Laboratory data

According to lab measurements, Zn4Si2O7(OH)2(H2O) (hemimorphite, 298 K) has an elastic constant C13 of 43.9 GPa.
According to lab measurements, H2O (ice, adiabatic, artificial ice, corrected to -16 C, 257 K) has an elastic constant C13 of 5.81 GPa.
According to lab measurements, ZnO (hexagonal) has an elastic constant C13 of 94 GPa.
In the laboratory, BaTiO3 (ceramic, poled ceramic, poling axis = 3) shows an elastic constant C13 of 66.2 GPa.
According to lab measurements, Zn (hexagonal, adiabatic, 298 K) has an elastic constant C13 of 50.1 GPa.
According to lab measurements, Zn (hexagonal, 298 K) has an elastic constant C13 of 50.3 GPa.
According to lab measurements, Ca10(PO4)6(OH)2 (hydroxyapatite, 298 K) has an elastic constant C13 of 69 GPa.
In the laboratory, In (tetragonal) shows an elastic constant C13 of 41.2 GPa.
In the laboratory, MnF2 (200 K) shows an elastic constant C13 of 72.6 GPa.
According to lab measurements, LiGaO2 has an elastic constant C13 of 28 GPa.
According to lab measurements, SiO2 (α-quartz, just below alpha-beta transition, 843 K) has an elastic constant C13 of -3.4 GPa.
In the laboratory, H2O (ice I, hexagonal, adiabatic) shows an elastic constant C13 of 5.9 GPa.
According to lab measurements, Co2SiO4 (300 K) has an elastic constant C13 of 105 GPa.
In the laboratory, CdS (P63mc, greenockite, 298 K) shows an elastic constant C13 of 47.3 GPa.
In the laboratory, Mg1.834Fe0.166SiO4 (olivine) shows an elastic constant C13 of 79 GPa.
In the laboratory, Re (hexagonal, 298 K) shows an elastic constant C13 of 206 GPa.
According to lab measurements, Ca10Mg2Al4(SiO4)5(Si2O7)2(OH)4 (vesuvianite, 298 K) has an elastic constant C13 of 44 GPa.
In the laboratory, SrMoO4 (tetragonal, 298 K) shows an elastic constant C13 of 48 GPa.
In the laboratory, CdS (hexagonal, class 6mm) shows an elastic constant C13 of 51 GPa.
In the laboratory, Bi (295 K) shows an elastic constant C13 of 24.7 GPa.
In the laboratory, NH4H2PO4 (tetragonal (-42m)) shows an elastic constant C13 of 20 GPa.
In the laboratory, AlN (P63mc, wurtzite, 298 K) shows an elastic constant C13 of 99 GPa.
In the laboratory, Al2O3 (R-3c, α, 600 K) shows an elastic constant C13 of 109.32 GPa.
According to lab measurements, Mg2SiO4 (α) has an elastic constant C13 of 68 GPa.
In the laboratory, CdS (hexagonal, 298 K) shows an elastic constant C13 of 47.5 GPa.
In the laboratory, Al2SiO4F2 (topaz) shows an elastic constant C13 of 85 GPa.
According to lab measurements, Si3N4 (P63/m, β, pressureless sintered polycrystal, single-crystal constants derived from X-ray elastic constants via Kröner model) has an elastic constant C13 of 145 GPa.
In the laboratory, CdSe (hexagonal, 298 K) shows an elastic constant C13 of 39.3 GPa.
According to lab measurements, LiNbO3 (trigonal 3m, 298 K) has an elastic constant C13 of 75.2 GPa.
According to lab measurements, CaMoO4 (tetragonal, 293 K) has an elastic constant C13 of 44.8 GPa.
In the laboratory, Tl (hexagonal, 300 K) shows an elastic constant C13 of 29 GPa.
In the laboratory, PbMoO4 (wulfenite, 298 K) shows an elastic constant C13 of 53 GPa.